Values from experiment

- C (Fd-3m, diamond, type IIa, insulator, 100 K): thermal conductivity (experimental) 10000 W/(m K)
- C (polycrystal, graphite, dense commercial graphite, 273 K): thermal conductivity (experimental) 150 W/(m K)
- Al2O3 (R-3c, ruby, ruby, 0.05 wt% Cr, 673 K): thermal conductivity (experimental) 13 W/(m K)
- Sn (298 K): thermal conductivity (experimental) 67.34 W/(m K)
- Y2O3 (ceramic, colourless, oxidising atmosphere, 99% purity, 0.5-4% porosity, 293 K): thermal conductivity (experimental) 12.5 W/(m K)
- SiO2 (polycrystal, α-quartz, mineral aggregate, average over orientations, 298 K): thermal conductivity (experimental) 7.69 W/(m K)
- Ni (73 K): thermal conductivity (experimental) 116 W/(m K)
- Zr0.5Hf0.5Ni0.5Pd0.5Sn0.99Sb0.01 (F-43m, half-Heusler, Sb-doped, total, 298 K): thermal conductivity (experimental) 3.1 W/(m K)
- C (diamond, 100 K): thermal conductivity (experimental) 10000 W/(m K)
- Mg2SiO4 (ceramic, forsterite): thermal conductivity (experimental) 3.336 W/(m K)
- U (350 K): thermal conductivity (experimental) 25.95 W/(m K)
- Al2SiO5 (kyanite, along c, 366 K): thermal conductivity (experimental) 14.9 W/(m K)
- CdTe (impurities below 2e18 cm-3, 80 K): thermal conductivity (experimental) 44 W/(m K)
- ZrO2 (ceramic, 1273 K): thermal conductivity (experimental) 1.98 W/(m K)
- In1.81Sn0.19O3 (film, bixbyite, 200 nm polycrystalline film, through thickness, sputtered in 3.0% O2, composition from target): thermal conductivity (experimental) 4.1 W/(m K)
- Pb0.96Cd0.04Se (5.9e+19 carriers per cm³, face-centred cubic, lattice part, n-type, 1% Sb-doped, 298 K): thermal conductivity (experimental) 1.47 W/(m K)